Measured properties

When CdGeAs2 (tetragonal, 298 K) is measured, the elastic constant C12 is 59.6 GPa. When Si0.49Ge0.51 (300 K) is measured, the elastic constant C12 is 51.2 GPa. Researchers measured MgSiO3 (perovskite (orthorhombic), 298 K) and found that its elastic constant C12 is 117 GPa. When Hf (hexagonal, adiabatic, 298 K) is measured, the elastic constant C12 is 77.2 GPa. When CaCO3 (calcite, 298 K) is measured, the elastic constant C12 is 53.9 GPa. When U (α, adiabatic, 298 K) is measured, the elastic constant C12 is 46.5 GPa. When Al (900 K) is measured, the elastic constant C12 is 53.92 GPa. When KCl (adiabatic, 4 K) is measured, the elastic constant C12 is 5.4 GPa. When MgO (Fm-3m, periclase, 298 K) is measured, the elastic constant C12 is 95.1 GPa. Researchers measured Pb (298 K) and found that its elastic constant C12 is 40 GPa. When Nb (Im-3m, bcc) is measured, the elastic constant C12 is 133.19 GPa. Researchers measured LiCl (Fm-3m, NaCl structure, adiabatic, 4.2 K) and found that its elastic constant C12 is 22.7 GPa. Researchers measured Zn (hexagonal, 298 K) and found that its elastic constant C12 is 31.1 GPa. When RbAl(SO4)2(H2O)12 (alum) is measured, the elastic constant C12 is 10.33 GPa. When LiTaO3 is measured, the elastic constant C12 is 46.5 GPa. When MnS (Fm-3m, NaCl structure) is measured, the elastic constant C12 is 74 GPa. Researchers measured Kr (Fm-3m, fcc, zero sound, 114 K) and found that its elastic constant C12 is 1.85 GPa. When Bi (trigonal, adiabatic, 298 K) is measured, the elastic constant C12 is 24.9 GPa. When Cu (Fm-3m, fcc, 298 K) is measured, the elastic constant C12 is 121.5 GPa. When KI (cubic, 298 K) is measured, the elastic constant C12 is 4.3 GPa. When Nb (300 K) is measured, the elastic constant C12 is 134.5 GPa. Researchers measured Si (Fd-3m, diamond) and found that its elastic constant C12 is 63.94 GPa. Researchers measured SiO2 (α-quartz, constant electric field, 298 K) and found that its elastic constant C12 is 6.7901 GPa. When CdS (hexagonal) is measured, the elastic constant C12 is 53.2 GPa. When Li is measured, the elastic constant C12 is 13.33 GPa. When Co79Al10W11 (Pm-3m, L1_2, at liquid helium temperature) is measured, the elastic constant C12 is 172 GPa. Researchers measured EuSe (Fm-3m, cubic, 77 K) and found that its elastic constant C12 is 12 GPa. Researchers measured LiF and found that its elastic constant C12 is 45 GPa. Researchers measured ZnTe (F-43m, zincblende, 298 K) and found that its elastic constant C12 is 40.8 GPa. When RbF (Fm-3m, NaCl type, 298 K) is measured, the elastic constant C12 is 14 GPa. When NH4LiSO4 (II, 305.15 K) is measured, the elastic constant C12 is 19.7 GPa. When V2O3 (298 K) is measured, the elastic constant C12 is 71.5 GPa.